Q: What melting point has been measured for ZrO2 (listed for partially stabilised zirconia)?
A: 2963 K.

Q: What melting point has been measured for Al2O3 (99.2% pure, 0.6% SiO2)?
A: 2322 K.

Q: What melting point has been measured for B4C?
A: 2728 K.

Q: What melting point has been measured for Na2Te2O5?
A: 708 K.

Q: What melting point has been measured for UO2 (Fm-3m, fluorite)?
A: 3080 K.

Task: give the experimental result for Ti2O3 (beta).
Answer: melting point 2115 K

Q: What melting point has been measured for Ta2Be17 (hexagonal)?
A: 2261 K.

Q: What melting point has been measured for AgCl (cubic)?
A: 728 K.